Researchers measured Pb0.5Bi0.5Ti0.5Sc0.15Fe0.35O3 (ceramic) and found that its ferroelectric Curie temperature is 451 °C.

When K0.474Na0.474Li0.052Nb0.948Sb0.052O3 (ceramic) is measured, the ferroelectric Curie temperature is 386 °C.